Laboratory data

formula	thermal conductivity (measured) [W/(m K)]
Ti (polycrystal, alpha, commercially pure, 273 to 373 K)	17
Cu (298 K)	377
Cu0.893Ni0.107 (composition read as wt%, 293 K)	59
BeO (unirradiated, density 3006 kg/m3, 373 K)	197
BeO (ceramic, density 2.85 g/cm3)	265
Si3N4 (ceramic, β, fully dense, capsule-HIP sintered with 6 mol% Y2O3 additive)	70
ThO2 (sample density 568.7 lbm/ft3, 1000 K)	3.67
BeO (ceramic, sintered, 3.5% porosity, 296 K)	330
Cu (293 to 373 K)	393.6
Cu (polycrystal, oxygen-free copper, half-hard temper)	383
(Sm0.25Eu0.25Gd0.25Yb0.25)2(Ti0.25Sn0.25Hf0.25Zr0.25)2O7	1.45
Fe (bcc, 293 K)	81
C (amorphous, vitreous (glassy) carbon, heat-treated to 3000 C, density 1.42 g/cm3 with closed nanopores, 298 K)	6.3
U0.95Gd0.05O2 (1500 K)	2.35
AgBr	0.586
Au (150 K)	335
Co (1000 K)	52.1
Zn4Sb3 (β, approximate value, 298 K)	0.9
Fe3O4 (Fd-3m, inverse spinel, approximate, 298 K)	6.28
Ge0.3Si0.7 (1.5e+20 carriers per cm³, n-type, P-doped, 973 K)	4
Os	87.1
Cu (99.96% pure, 273.2 K)	400
Cu (at either 0 C or 20 C, 273 to 293 K)	393
Ni0.78Cr0.22 (composition converted from weight %, 873.15 K)	22.562
Sn (I41/amd, β, 273 K)	62.8
Ca0.9Yb0.1MnO3 (970 K)	1.6
Fe (α, 800 K)	43
C (graphite, pyrolytic graphite, along c, 2000 K)	0.81
Cu (polycrystal, annealed, commercial purity conductor, 293 K)	386
Cu3SbSe4 (total, 300 K)	3.11
AgCl (273 K)	1.3
CaF2 (83 K)	38.9